ThNiAsN is a metal, with no bandgap. Ir₅Th is a metal, with no bandgap.